Experimental results

In the laboratory, Mo0.97W0.03Si2 (I4/mmm, (110) face, C11b, nominal composition) shows a stacking-fault energy of 0.357 J/m².